LaAlO3 ((100) face, at 10 GHz) by measurement -> static permittivity 24.1
LiNbO3 (unclamped, along a) by measurement -> static permittivity 84.6
GaN (300 K) by measurement -> static permittivity 10.4
Al2O3 (amorphous, film, pyrolytic high-temperature film) by measurement -> static permittivity 8.5